Values from experiment

By experiment, one obtains for La0.9Sr0.1FeO3 (oxygen-deficient, activation energy of vacancy diffusion, for O) a vacancy migration energy of 74 kJ/mol.

By experiment, one obtains for NaBr (for Na) a vacancy migration energy of 84 kJ/mol.

Measurements on Fe0.615Al0.385 (B2) yield a vacancy migration energy of 152 kJ/mol.

Measurements on LiBr (for Li) yield a vacancy migration energy of 40 kJ/mol.

Measurements on Fe0.53Al0.47 (Pm-3m, B2, activation enthalpy) yield a vacancy migration energy of 169 kJ/mol.